{"formula": "ErFe1.6Mn0.4 (Fd-3m, C15 (MgCu2 type))", "source": "measured", "Curie temperature [K]": 444}
{"formula": "MnNiSi0.4Ge0.6", "source": "measured", "Curie temperature [K]": 460}
{"formula": "EuO", "source": "measured", "Curie temperature [K]": 69.6}
{"formula": "Bi0.5Sr0.5Fe0.5Cr0.25Nb0.25O3 (double perovskite, spin-frustrated ferromagnet)", "source": "measured", "Curie temperature [K]": 470}
{"formula": "Co2VAl (L2_1/B2, partial B2 disorder)", "source": "measured", "Curie temperature [K]": 310}
{"formula": "La0.7Ca0.3Mn0.95Co0.05O3", "source": "measured", "Curie temperature [K]": 215}
{"formula": "Fe74Co6B20 (amorphous)", "source": "measured", "Curie temperature [K]": 730}
{"formula": "CrO2", "source": "measured", "Curie temperature [K]": 391}
{"formula": "EuS", "source": "measured", "Curie temperature [K]": 16.8}
{"formula": "Co2VGa", "source": "measured", "Curie temperature [K]": 349}
{"formula": "Y3Ga0.25Fe4.75O12 (garnet)", "source": "measured", "Curie temperature [K]": 519}
{"formula": "Sm0.35Pr0.15Sr0.5MnO3 (film, compressively strained film on LaAlO3)", "source": "measured", "Curie temperature [K]": 165}
{"formula": "La0.8Ca0.2MnO3 (95% 18O exchanged)", "source": "measured", "Curie temperature [K]": 183}
{"formula": "Pt3Mn (Pm-3m, Cu3Au type, atomically ordered)", "source": "measured", "Curie temperature [K]": 425}
{"formula": "Ni (bulk value)", "source": "measured", "Curie temperature [K]": 627}
{"formula": "LuFe2", "source": "measured", "Curie temperature [K]": 562}
{"formula": "Ce3Co11B4 (P6/mmm)", "source": "measured", "Curie temperature [K]": 297}
{"formula": "U2Ga3 (orthorhombic)", "source": "measured", "Curie temperature [K]": 23}
{"formula": "Cu0.55Ni0.45 (polycrystal, approximate, textured tape annealed at 1000 C)", "source": "measured", "Curie temperature [K]": 10}
{"formula": "Fe0.5Co0.5Si", "source": "measured", "Curie temperature [K]": 50}
{"formula": "Fe3O4", "source": "measured", "Curie temperature [K]": 860}
{"formula": "Tm (to c-axis ferrimagnetic cone structure)", "source": "measured", "Curie temperature [K]": 32}
{"formula": "Ni0.783Pt0.217 (polycrystal, annealed at 1273 K, slowly cooled; magnetic transition point)", "source": "measured", "Curie temperature [K]": 432}
{"formula": "YFe0.9Al0.1O3 (weak ferromagnet (canted antiferromagnet))", "source": "measured", "Curie temperature [K]": 590}
{"formula": "Ba5.4Mg1.3Zn0.7Ti2.9Fe11.7O31 (18H)", "source": "measured", "Curie temperature [K]": 357}
{"formula": "Ho0.2Tb0.8 (helix to planar ferromagnet)", "source": "measured", "Curie temperature [K]": 171}
{"formula": "MnGeN2", "source": "measured", "Curie temperature [K]": 448}
{"formula": "Ni0.98Co0.02Fe2O4 (Fd-3m, spinel)", "source": "measured", "Curie temperature [K]": 863}
{"formula": "Fe3O4 (magnetite)", "source": "measured", "Curie temperature [K]": 860}
{"formula": "RbNiF3", "source": "measured", "Curie temperature [K]": 138.4}
{"formula": "Ni50Mn18.75Cu6.25Ga25 (first-order, coincides with martensitic transformation)", "source": "measured", "Curie temperature [K]": 308}
{"formula": "Li0.1Mn0.9Se (ferromagnetic only between 70 and 110 K)", "source": "measured", "Curie temperature [K]": 110}